KHg11 (Pm-3m, BaHg11 type, X-ray density from lattice parameters) by measurement -> density 12.46 g/cm³
LiF by measurement -> density 2.59 g/cm³
ZnS (hexagonal, 298 K) by measurement -> density 4.089 g/cm³
Cs3Pt(CN)4(H(SO4)2)0.46 (triclinic, calculated from X-ray cell) by measurement -> density 3.59 g/cm³
(CaO)2(Al2O3)(H2O)8 (α2) by measurement -> density 1.95 g/cm³
Sr2CdGe2OS6 (tetragonal) by measurement -> density 3.715 g/cm³
Al2Si4O10(OH)2 (pyrophyllite) by measurement -> density 2.78 g/cm³
ZnGaTe2 (tetragonal, experimental density) by measurement -> density 6.03 g/cm³
CuS (P63/mmc, covellite, specific gravity of mineral) by measurement -> density 4.7 g/cm³
C (Fd-3m, polycrystal, diamond, balas, few inclusions) by measurement -> density 3.512 g/cm³
Cr4(OH)6(NH3)12Br6(H2O)2 (Pbca, X-ray density) by measurement -> density 2.17 g/cm³
Al2(PO4)(OH)3 (augelite, 298 K) by measurement -> density 2.696 g/cm³
MgAlBO4 (sinhalite, natural gem, specific gravity) by measurement -> density 3.48 g/cm³
SiO2 (quartz, twinned vein quartz, unheated, 298 K) by measurement -> density 2.651 g/cm³
GeSe4 (amorphous) by measurement -> density 4.37 g/cm³
Pb5(PO4)3Cl (pyromorphite, specific gravity, rounded value) by measurement -> density 7 g/cm³
Zn2Pb4(SiO4)(Si2O7)(SO4) (P21, queitite) by measurement -> density 6.07 g/cm³
SiC (β) by measurement -> density 3.16 g/cm³
Ga (orthorhombic, A11, 293 K) by measurement -> density 5.91 g/cm³
Cu9S5 (Fm-3m, digenite) by measurement -> density 5.546 g/cm³
Sb (273 K) by measurement -> density 6.65 g/cm³
Zr0.88Ce0.12O2 (ceramic, tetragonal, sintered) by measurement -> density 6.22 g/cm³
SrCO3 (strontianite, specific gravity of mineral) by measurement -> density 3.8 g/cm³
Y3Al5O12 (ceramic, 298 K) by measurement -> density 4.55 g/cm³